Experimental results

- Fe2O3 (γ, defect inverse spinel): Curie temperature (experimental) 948 K
- URhGe (Pnma, powder, TiNiSi type): Curie temperature (experimental) 9 K
- Gd2Fe23B3 (metastable cubic phase): Curie temperature (experimental) 689 K
- ErAl2 (Fd-3m, MgCu2 type): Curie temperature (experimental) 13 K
- YCo9.5V2.5 (I4/mmm, ThMn12 type): Curie temperature (experimental) 390 K
- Rh1.2Co0.8MnSn (Fm-3m, L2_1 Heusler): Curie temperature (experimental) 666 K
- EuO (Fm-3m, NaCl type, approximate): Curie temperature (experimental) 70 K
- ErRh4B4 (lower critical temperature, first-order transition from superconducting to ferromagnetic normal state): Curie temperature (experimental) 0.93 K
- Co2B: Curie temperature (experimental) 433 K
- YCo4B: Curie temperature (experimental) 375 K
- CsMn0.65Ni0.35F3: Curie temperature (experimental) 50 K
- Co2FeO4: Curie temperature (experimental) 450 K
- SmCd (Pm-3m, CsCl type): Curie temperature (experimental) 194 K
- Gd5Si4 (oP36-Gd5Si4 type): Curie temperature (experimental) 336 K
- HoMn6Sn6: Curie temperature (experimental) 376 K
- GdRh4B4: Curie temperature (experimental) 5.62 K
- Dy (ferromagnetic to helical transition): Curie temperature (experimental) 90 K
- Tb3Fe5O12 (garnet): Curie temperature (experimental) 568 K
- Er (antiferromagnetic above this temperature): Curie temperature (experimental) 19 K
- NdFe12B6 (sample not single phase): Curie temperature (experimental) 230 K
- Co2Ba2.6Sr0.4Fe24O41: Curie temperature (experimental) 683 K
- Mn1.1Fe0.9P0.47As0.53: Curie temperature (experimental) 292 K
- La0.65Eu0.05Sr0.3Mn0.95Cr0.05O3: Curie temperature (experimental) 338 K
- Mn5Ge3 (P63/mcm, hexagonal Mn5Si3 (D8_8) type): Curie temperature (experimental) 293 K